Laboratory data

## Pb4As2S6ICl (mutnovskite, orthorhombic)
Experimental results
unit cell: c = 9.345 Å

## PdSe2 (orthorhombic, deformed pyrite type)
Experimental results
unit cell: c = 7.691 Å

## ErCo4B4 (P42/nmc, 298 K)
Experimental results
unit cell: a = 5.016 Å, c = 6.989 Å

## CdTe (P63mc, wurtzite)
Experimental results
unit cell: a = 4.6 Å, c = 7.5 Å

## Pd (fcc, 293 K)
Experimental results
unit cell: a = 3.883 Å

## Al2SiO5 (sillimanite)
Experimental results
unit cell: a = 7.43 Å, c = 5.74 Å

## LiPd2Pb (cubic)
Experimental results
unit cell: a = 6.38 Å

## LuB66 (Fm-3c, YB66 type, boron-rich sample)
Experimental results
unit cell: a = 23.412 Å

## Ni3Nb (γ″ (body-centred tetragonal))
Experimental results
unit cell: a = 3.624 Å, c = 7.406 Å

## Co0.8Mg1.2SnO4 (Fd-3m, spinel)
Experimental results
unit cell: a = 8.642 Å

## PuB2 (hexagonal)
Experimental results
unit cell: a = 3.186 Å, c = 3.949 Å

## B (R-3m, β-rhombohedral, hexagonal axes)
Experimental results
unit cell: a = 10.925 Å, c = 23.814 Å

## K2UF6 (Fm-3m, α, CaF2 type (C1))
Experimental results
unit cell: a = 5.94 Å

## NH4Al(BP2O8(OH)) (monoclinic)
Experimental results
unit cell: a = 9.234 Å, b = 8.37 Å, c = 9.413 Å

## HoInAu2 (Fm-3m, Heusler type, cubic cell doubled relative to CsCl cell, 298 K)
Experimental results
unit cell: a = 6.87 Å

## Mn4Si7 (tetragonal)
Experimental results
unit cell: a = 5.525 Å, c = 17.463 Å

## Gd2SiO5 (monoclinic P)
Experimental results
unit cell: a = 9.12 Å, b = 7.06 Å, c = 6.73 Å

## Na2SO4(H2O)10 (monoclinic)
Experimental results
unit cell: b = 10.37 Å

## Ce3Fe25.0Cr4.0H5.4 (powder)
Experimental results
unit cell: a = 10.64 Å, b = 8.563 Å, c = 9.731 Å

## NdP (Fm-3m, rock salt)
Experimental results
unit cell: a = 5.84 Å

## Co0.2Mg0.8Al2O4 (Fd-3m, spinel)
Experimental results
unit cell: a = 8.089 Å

## Ga0.85In0.15As (300 K)
Experimental results
unit cell: a = 5.71 Å

## TeI (α)
Experimental results
unit cell: a = 9.958 Å, b = 7.992 Å, c = 8.212 Å

## La0.67Ba0.33Mn0.99Ni0.01O3 (ceramic, orthorhombic perovskite)
Experimental results
unit cell: a = 5.516 Å, b = 7.807 Å, c = 5.534 Å

## Ag2CdGeS4 (orthorhombic, larger cell with one axis doubled)
Experimental results
unit cell: a = 13.742 Å, b = 8.037 Å, c = 6.591 Å

## Sm2Fe17N1.0 (R-3m, Th2Zn17 type)
Experimental results
unit cell: a = 8.62 Å, c = 12.51 Å

## Sn2.2Bi2.52Se6 (orthorhombic)
Experimental results
unit cell: a = 21.186 Å, b = 4.196 Å, c = 13.844 Å

## LiMgBi (antifluorite type)
Experimental results
unit cell: a = 6.76 Å

## V (bcc)
Experimental results
unit cell: a = 3.028 Å

## CaMgSi2O6 (diopside)
Experimental results
unit cell: a = 9.75 Å, b = 8.93 Å, c = 5.249 Å

## Rh(NH3)5Cl3
Experimental results
unit cell: b = 10.5 Å

## RhNbO4 (P42/mnm, rutile)
Experimental results
unit cell: a = 4.686 Å, c = 3.014 Å